SnBr₂ is a wide-gap material. Its band gap is 3.4 eV.

Eg(NiBr₂) = 3.5 eV.